Reported measurements

In the laboratory, CrBr3 shows a melting point of 812 °C.
According to lab measurements, Na2ZrO3 has a melting point of 1180 °C.
According to lab measurements, CdF2 (Fm-3m, fluorite) has a melting point of 1078 °C.
According to lab measurements, W0.742Re0.258 has a melting point of 3120 °C.
In the laboratory, Cs shows a melting point of 28 °C.
In the laboratory, Sb2Se3 shows a melting point of 611 °C.
According to lab measurements, Sr3N2 has a melting point of 1200 °C.
According to lab measurements, SiO2 (α-cristobalite (high, cubic)) has a melting point of 1713 °C.